{"formula": "Ca (625 K)", "source": "experimental", "linear thermal expansion coefficient [10⁻⁶/K]": 24}
{"formula": "BeO (ceramic, 99.5% beryllia substrate, typical value)", "source": "experimental", "linear thermal expansion coefficient [10⁻⁶/K]": 7.5}